Reported measurements

Sr (near STP) by measurement -> density 2.6 g/cm³
Ca (cubic) by measurement -> density 1.5 g/cm³
ZnGeP2 (I-42d, chalcopyrite) by measurement -> density 4.2 g/cm³
Mo2B5 by measurement -> density 7.5 g/cm³
Pt0.936Rh0.064 by measurement -> density 21 g/cm³
Cu3Al4(PO4)3(OH)9(H2O)4 (zapatalite, tetragonal) by measurement -> density 3 g/cm³
NiS (γ) by measurement -> density 5.4 g/cm³
TaN by measurement -> density 14 g/cm³
ZnAl2S4 (P63mc, β', 298 K) by measurement -> density 2.6 g/cm³
BaBr2 (Pnma, orthorhombic) by measurement -> density 4.9 g/cm³
NaBi (P4/mmm) by measurement -> density 6.7 g/cm³
MnF2 (298 K) by measurement -> density 3.9 g/cm³
CaBi(CO3)OF (P4/nmm, kettnerite) by measurement -> density 5.8 g/cm³
BaSnO3 (calculated from lattice parameter) by measurement -> density 7.2 g/cm³
KCa2AlSi7O17(OH)2(H2O)6 (Pmn21, hydrodelhayelite, calculated from X-ray cell) by measurement -> density 2.2 g/cm³
Na2Ca2Si3O9 (trigonal, experimental density) by measurement -> density 2.8 g/cm³